Values from experiment

Q: What isomer shift has been measured for SnS2 (relative to α-Sn, for Sn)?
A: -0.8 mm/s.

Task: give the experimental result for GeI4 (129I resonance, relative to ZnTe source, for I, 85 K).
Answer: isomer shift 0.48 mm/s

Task: give the experimental result for Na4Fe(CN)6(H2O)10 (57Fe, against alpha-Fe at 300 K, for Fe).
Answer: isomer shift -0.0553 mm/s

Q: What isomer shift has been measured for AuBr3 (relative to 197Pt/Pt source, for Au, 4.2 K)?
A: 0.18 mm/s.

Task: give the experimental result for NpNi2 (relative to NpAl2, for Np, 4.2 K).
Answer: isomer shift -17 mm/s

Q: What isomer shift has been measured for Fe2O3 (R-3c, powder, hematite, against metallic iron, for Fe, 297 K)?
A: 0.36 mm/s.

Task: give the experimental result for GdCo(CN)6(H2O)4 (relative to 155Eu/154SmPd3 source at 12 K, for Gd, 12 K).
Answer: isomer shift 0.6 mm/s

Q: What isomer shift has been measured for Pr (145 keV line, against annealed 141Ce in CeO2 source, for Pr, 4.2 K)?
A: -0.82 mm/s.

Task: give the experimental result for FeN0.105 (austenite (fcc), vs α-Fe at RT; Fe with no N in first or second shell; ordered-structure fit, for Fe).
Answer: isomer shift -0.11 mm/s

Q: What isomer shift has been measured for FeCoF5(H2O)7 (relative to metallic Fe, for Fe, 80 K)?
A: 0.53 mm/s.

Q: What isomer shift has been measured for Ge0.25Te0.75 (amorphous, film, relative to 125Sb in Cu source, as-sputtered, for Te)?
A: 0.3 mm/s.

Task: give the experimental result for Fe3O4 (Fd-3m, magnetite, inverse spinel, relative to alpha-Fe, tetrahedral A site, for Fe, 298 K).
Answer: isomer shift 0.27 mm/s

Q: What isomer shift has been measured for Ba0.5Dy0.5CoO3 (orthorhombic, high-energy line, 57Co-doped sample as source, against 310 stainless steel, for Fe, 472 K)?
A: 0.2 mm/s.

Q: What isomer shift has been measured for AuSe (powder, β, against Pt metal source, Au(I) site, side-by-side doublet fit, minor α-AuSe and Au impurity, for Au)?
A: 0.55 mm/s.

Q: What isomer shift has been measured for La0.5Sr0.5FeO3 (perovskite, relative to Fe foil, high-spin Fe3+ site, for Fe, 4.2 K)?
A: 0.44 mm/s.

Q: What isomer shift has been measured for Fe3O4 (magnetite, relative to alpha-Fe; sextet with 49 T field, for Fe, 297 K)?
A: 0.27 mm/s.

Task: give the experimental result for Y3Fe5O12 (amorphous, relative to iron foil; twin-roller quenched, for Fe, 298 K).
Answer: isomer shift 0.31 mm/s

Task: give the experimental result for FeOOH (β, against alpha-Fe; doublet of 61.4% area, for Fe, 298 K).
Answer: isomer shift 0.38 mm/s

Task: give the experimental result for Eu2(SO4)3 (against Eu2O3, for Eu, 298 K).
Answer: isomer shift -0.54 mm/s

Q: What isomer shift has been measured for Fe0.918C0.082 (martensite, against α-Fe; Fe without near C neighbours, for Fe, 77 K)?
A: -0.09 mm/s.

Task: give the experimental result for FeN0.111 (Fm-3m, austenite, vs alpha-Fe at room temperature; Fe with no near N neighbours (ordered-model fit), for Fe).
Answer: isomer shift -0.11 mm/s

Task: give the experimental result for Pd1.5MnSb (relative to InSb at 100 K, for Sb, 100 K).
Answer: isomer shift 0.9 mm/s

Q: What isomer shift has been measured for Ba2SnS4 (relative to BaSnO3 source at room temperature, for Sn, 77 K)?
A: 1.29 mm/s.

Q: What isomer shift has been measured for FeS2 (Pnnm, marcasite, relative to metallic Fe, natural sample, for Fe, 298 K)?
A: 0.277 mm/s.

Task: give the experimental result for Fe0.1Mg0.9O (Fe2+, relative to Fe foil, for Fe).
Answer: isomer shift 1.08 mm/s

Task: give the experimental result for KAl0.95Fe0.05Si3O8 (orthoclase, against Fe metal; tetrahedral Fe3+, for Fe, 298 K).
Answer: isomer shift 0.46 mm/s

Task: give the experimental result for Ru(NH3)5(SO2)Cl2 (centre shift relative to Ru metal, for Ru, 4.2 K).
Answer: isomer shift -0.61 mm/s

Task: give the experimental result for SbF3 (relative to SnO2 (or CaSnO3) source, source also at 80 K, for Sb, 80 K).
Answer: isomer shift -14.6 mm/s

Q: What isomer shift has been measured for InSb (relative to SnO2 (Sn-121) source, for Sb, 80 K)?
A: -8.54 mm/s.

Q: What isomer shift has been measured for FeN0.098 (Fm-3m, austenite, vs alpha-Fe at room temperature; Fe with one nearest N (random-model fit), for Fe)?
A: 0.15 mm/s.

Q: What isomer shift has been measured for Sn (beta, against BaSnO3 at room temperature, sample at liquid nitrogen temperature, for Sn)?
A: 2.6 mm/s.

Q: What isomer shift has been measured for Fe3O4 (Fd-3m, magnetite, relative to alpha-Fe; Fe3+ (tetrahedral) sextet, accessory magnetite in natural chrysotile, for Fe, 298 K)?
A: 0.26 mm/s.